Q: What core-level binding energy has been measured for Tl2CaBa2Cu2O8 (ceramic, 4f5/2, C1s at 285.0 eV, sample about 80% this phase, for Tl)?
A: 122.3 eV.

Task: give the experimental result for Al(OH)3 (gibbsite, O 1s, for O).
Answer: core-level binding energy 531.5 eV

Task: give the experimental result for CeO2 (O 1s, for O).
Answer: core-level binding energy 529.1 eV

Q: What core-level binding energy has been measured for WC (4f7/2, for W)?
A: 32.4 eV.